Experimental results

- GaAs (split-off): hole mass (lab-measured) 0.145 m_e
- Ge (light holes): hole mass (lab-measured) 0.049 m_e
- GaAs (density-of-states): hole mass (lab-measured) 0.51 m_e
- PbS (Fm-3m, halite): hole mass (lab-measured) 0.1 m_e
- GaAs (F-43m, zincblende, density-of-states, heavy holes, 300 K): hole mass (lab-measured) 0.5 m_e
- InAs (density-of-states): hole mass (lab-measured) 0.33 m_e
- AlSb (F-43m, zincblende, density-of-states, p-type, 400 to 700 K): hole mass (lab-measured) 1.2 m_e
- ZnTe (weighted average): hole mass (lab-measured) 0.6 m_e
- Ge (band curvature mass, light holes, 298 K): hole mass (lab-measured) 0.043 m_e
- GaSb (averaged): hole mass (lab-measured) 0.5 m_e
- Cu2S (γ): hole mass (lab-measured) 3 m_e
- InAs (F-43m, zincblende, light holes, 4 K): hole mass (lab-measured) 0.025 m_e
- Ge (Fd-3m, diamond, average over warped band, heavy holes): hole mass (lab-measured) 0.36 m_e
- HgSe: hole mass (lab-measured) 0.3 m_e
- Ge (Fd-3m, diamond, 300 K): hole mass (lab-measured) 0.37 m_e
- PbTe (second (heavy-hole) valence band, p-type, from transport analysis, heavy holes): hole mass (lab-measured) 1.2 m_e
- ZnS (P63mc, wurtzite, in the basal plane): hole mass (lab-measured) 0.51 m_e
- Bi2Te3 (band curvature mass, multivalley, approximate, transverse, 298 K): hole mass (lab-measured) 0.045 m_e
- SiC (alpha, 300 K): hole mass (lab-measured) 1 m_e
- PbS (valence band edge, single ellipsoid, units of m0, longitudinal): hole mass (lab-measured) 0.105 m_e
- ZnSe (F-43m, zinc blende, heavy holes): hole mass (lab-measured) 0.6 m_e
- Ga0.47In0.53As (heavy holes): hole mass (lab-measured) 0.5 m_e
- ZnSe (heavy holes, 300 K): hole mass (lab-measured) 0.6 m_e
- InAs (F-43m, 3e+16 carriers per cm³, zincblende, p-type, heavy holes, 0 K): hole mass (lab-measured) 0.41 m_e
- ZnO (P63mc, wurtzite, single value): hole mass (lab-measured) 0.59 m_e
- PbTe (mean value): hole mass (lab-measured) 0.29 m_e
- Ga0.47In0.53As (heavy hole, along [110]): hole mass (lab-measured) 0.56 m_e
- InAs (light holes): hole mass (lab-measured) 0.024 m_e
- PbTe (8e+18 carriers per cm³, electric susceptibility mass, p-type, 77 K): hole mass (lab-measured) 0.102 m_e
- SnTe (8e+20 carriers per cm³, electric susceptibility mass, p-type, 77 K): hole mass (lab-measured) 0.256 m_e
- Si (magnetic field along [110], heavy holes): hole mass (lab-measured) 0.53 m_e
- C (diamond, heavy holes): hole mass (lab-measured) 0.667 m_e